Experimental results

| composition | ferroelectric Curie temperature [K], experimental |
|---|---|
| BiKTi2O6 (tetragonal) | 643 |
| CdFe0.5Nb0.5O3 | 723 |